Laboratory data

Experiment gives PbTe (Fm-3m, rocksalt, direct, 300 K) a smallest direct gap of 0.32 eV.
Experiments find that Si (at zone centre, Γ25' to Γ15) has a smallest direct gap of 3.4 eV.
Experiment gives GaP (Gamma-Gamma) a smallest direct gap of 2.86 eV.
Experiment gives C (diamond, 298 K) a smallest direct gap of 7.3 eV.
Experiments find that GaP has a smallest direct gap of 2.89 eV.
Experiments find that CdIn2Te4 has a smallest direct gap of 1.25 eV.
Experiment gives AlAs (4 K) a smallest direct gap of 3.13 eV.
Experiments find that GaP (F-43m, zinc blende, Γ15v-Γ1c transition, 300 K) has a smallest direct gap of 2.78 eV.
Experiments find that SrTiO3 (EELS and VUV spectroscopy) has a smallest direct gap of 3.75 eV.
Experiments find that In2S3 (β, tetragonal, spinel type) has a smallest direct gap of 2.03 eV.
Experiments find that Sb2S3 (optical absorption) has a smallest direct gap of 1.72 eV.
Experiments find that Si (Fd-3m, diamond, at zone centre, 298 K) has a smallest direct gap of 3.4 eV.
Experiment gives SnS (film, orthorhombic, chemical bath deposited) a smallest direct gap of 1.38 eV.
Experiment gives AlAs (F-43m, zincblende, excitonic gap, photoluminescence, 300 K) a smallest direct gap of 3.03 eV.
Experiments find that PbSe (Fm-3m, rocksalt, direct, 300 K) has a smallest direct gap of 0.29 eV.
Experiment gives Si (first direct optical transition, intrinsic) a smallest direct gap of 3.35 eV.
Experiments find that CdSiP2 (298 K) has a smallest direct gap of 2.65 eV.
Experiment gives Cu2S (film, γ, transmission and reflection, 300 K) a smallest direct gap of 1.83 eV.
Experiment gives WS2 (exciton transition at K point, optical absorption, 5 K) a smallest direct gap of 1.93 eV.
Experiment gives BiTeBr (absorption edge) a smallest direct gap of 0.59 eV.